Values from experiment

Experiment gives ZrB (cubic, theoretical density) a density of 6.48 g/cm³.

Experiments find that Li2ZnSb (F-43m, CuHg2Ti type, Zn/Li disordered on two sites) has a density of 4.93 g/cm³.

Experiments find that SrTb2S4 (Pnma, CaFe2O4 type) has a density of 5.16 g/cm³.

Experiment gives Fe (listed as specific gravity) a density of 7.9 g/cm³.

Experiment gives CaCO3 (Pnma, aragonite, specific gravity of mineral) a density of 2.9 g/cm³.

Experiments find that CaMgSi2O6 (C2/c, diopside, natural gem, some Fe replaces Mg, approximate) has a density of 3.3 g/cm³.

Experiment gives ThO2 (ceramic, bulk density of ceramic product) a density of 10.01 g/cm³.

Experiments find that Be2SiO4 (phenakite, 298 K) has a density of 3 g/cm³.

Experiment gives NH4Y(SO4)2(H2O)4 (298 K) a density of 2.42 g/cm³.

Experiments find that CaMg(CO3)2 (R-3, dolomite, specific gravity) has a density of 2.87 g/cm³.

Experiments find that C (amorphous, film, ta-C, tetrahedral amorphous carbon, 80-88% sp3, hydrogen-free) has a density of 3.1 g/cm³.

Experiment gives KFe3AlSi3O10(OH)2 (annite, specific gravity) a density of 3.17 g/cm³.

Experiments find that Pb5(VO4)2(CrO4)2(H2O) (cassedanneite, X-ray density) has a density of 6.45 g/cm³.

Experiments find that Pb3Mn3TeP2O14 (trigonal, calculated from X-ray cell) has a density of 6.029 g/cm³.

Experiment gives MgSiO3 (pyroxene, magnesium end-member, 298 K) a density of 3.21 g/cm³.

Experiments find that CrOCl has a density of 3.5 g/cm³.